Measured properties

Experiment gives HoBa2Cu3O7 (orthorhombic Y123 type, oxygen content 7-x) a superconducting temperature of 93 K. Experiment gives La1.85Sr0.15CuO4 (T phase, oxygen content 4-delta) a superconducting temperature of 38 K. Experiment gives LaFeAsO0.94F0.06 a superconducting temperature of 27 K. Experiment gives YBa2Cu3O7 (Pmmm, polycrystal, orthorhombic, transition width 2.5 K) a superconducting temperature of 90 K. Experiment gives HgBa2CaCu2O6.10 (Hg1212, onset) a superconducting temperature of 93 K. Experiment gives Ta (zero field) a superconducting temperature of 4.5 K. Experiments find that C (polycrystal, diamond, heavily boron-doped, 5e21 B per cm3, zero resistance) has a superconducting temperature of 2.3 K. Experiments find that Nb3Si (amorphous, film, sputtered or evaporated) has a superconducting temperature of 3.9 K. Experiments find that NbN (fcc) has a superconducting temperature of 15 K. Experiments find that Ti45Nb40Si15 (amorphous, melt-quenched, zero applied field) has a superconducting temperature of 5.1 K. Experiments find that ErRh4B4 (upper critical temperature of re-entrant superconductor, zero field) has a superconducting temperature of 8.7 K. Experiments find that RhZr2 (I4/mcm, C16) has a superconducting temperature of 11 K. Experiment gives Hg (solid, zero field) a superconducting temperature of 4.2 K. Experiment gives Ir0.1Nb0.9 a superconducting temperature of 2.3 K. Experiment gives Y2PdGe3 (AlB2-derived hexagonal) a superconducting temperature of 3 K. Experiment gives Tc a superconducting temperature of 7.8 K.